Reported measurements

| composition | melting point [°C], experimental |
|---|---|
| Pb | 327.5 |
| BaMnF4 | 740 |
| NaCl | 803 |
| Cr2O3 (hexagonal) | 2435 |
| Na2Ge2S5 (congruent) | 680 |
| UB2 | 2370 |
| FeTiO3 | 1385 |
| PbWO4 | 1125 |